{"formula": "Ni3N (P6322, powder, hexagonal, for Ni-N)", "source": "measured", "bond length [Å]": 1.88}
{"formula": "PBr5 (in PBr4+ cation of PBr4+ Br-, for P-Br)", "source": "measured", "bond length [Å]": 2.15}
{"formula": "Li2SrSiO4 (P3121, hexagonal, average over SrO8 site, for Sr-O)", "source": "measured", "bond length [Å]": 2.633}
{"formula": "Cu5TlSe3 (P42/mnm, Cu-deficient, shorter of two Tl-Se distances, for Tl-Se)", "source": "measured", "bond length [Å]": 3.36}
{"formula": "CuAsS (lautite, for S-As)", "source": "measured", "bond length [Å]": 2.26}
{"formula": "FeClMoO4 (tetragonal layered, axial intralayer bond, for Fe-Cl)", "source": "measured", "bond length [Å]": 2.209}
{"formula": "WSCl4 (shorter of the listed distances for this pair, for W-Cl)", "source": "measured", "bond length [Å]": 2.37}
{"formula": "CuNCS (β, for N-C)", "source": "measured", "bond length [Å]": 1.15}